Values from experiment

In the laboratory, Ru (hcp) shows a superconducting temperature of 0.48 K.
According to lab measurements, Nb3Ge (highest value, near ideal stoichiometry) has a superconducting temperature of 23.2 K.